Values from experiment

LiZnSbO4 (spinel) by measurement -> unit cell a = 8.55 Å
LiCrGeO4 (spinel type) by measurement -> unit cell a = 8.2 Å
VH2 (γ, fcc dihydride) by measurement -> unit cell a = 4.24 Å
NaAlSi3O8 (analbite) by measurement -> unit cell a = 8.23 Å